Laboratory data

Task: give the experimental result for Si (maximum, equilibrium, for As).
Answer: solid solubility 1.5e+21 per cm³

Q: What solid solubility has been measured for Si (some tabulated values extrapolated from lower temperatures, for K, 1473 K)?
A: 7e+18 per cm³.

Task: give the experimental result for InAs (for Se, 1173 K).
Answer: solid solubility 4.7e+20 per cm³

Q: What solid solubility has been measured for InAs (Zn and Se together, Zn/Se = 3:1, for Zn+Se, 973 K)?
A: 1.9e+20 per cm³.

Task: give the experimental result for SiO2 (amorphous, molecules, at 1 atm gas pressure, for O2, 1273 K).
Answer: solid solubility 5.2e+16 per cm³

Task: give the experimental result for SiC (maximum, for P).
Answer: solid solubility 4e+19 per cm³

Q: What solid solubility has been measured for Si (at the melting point, for B, 1687 K)?
A: 6e+20 per cm³.

Q: What solid solubility has been measured for GaAs (maximum, for Cu, 1373 K)?
A: 7e+18 per cm³.

Q: What solid solubility has been measured for Si (electrically active limit, from carrier concentration, for P, 1103 K)?
A: 4e+20 per cm³.

Task: give the experimental result for InAs (Zn and Se together, Zn/Se = 1:1, for Zn+Se, 1173 K).
Answer: solid solubility 1.9e+21 per cm³

Task: give the experimental result for SiC (diffusion experiment, for Be, 2573 K).
Answer: solid solubility 5e+19 per cm³

Task: give the experimental result for Ge (maximum, for H, 1210 K).
Answer: solid solubility 2e+15 per cm³

Task: give the experimental result for Si (maximum, for C).
Answer: solid solubility 3.5e+17 per cm³

Task: give the experimental result for PbTe (maximum, excess Pb over stoichiometry, approximate temperature, for Pb, 1048 K).
Answer: solid solubility 3.3e+18 per cm³

Q: What solid solubility has been measured for SiC (nitrogen pressure 35 atm, for N, 2723 K)?
A: 2.6e+20 per cm³.

Task: give the experimental result for InAs (co-doping, Zn/Se = 1:1, for Zn + Se, 1073 K).
Answer: solid solubility 7.6e+20 per cm³